Reported measurements

compound	density (experimental) [g/cm³]
NaPO3 (amorphous)	2.476
La3SnFe0.61Se7 (hexagonal, calculated from X-ray cell)	5.99
PbCuCl2(OH)2 (percylite)	5.25
BaCu0.5U0.5O3 (perovskite, from unit-cell volume)	7.546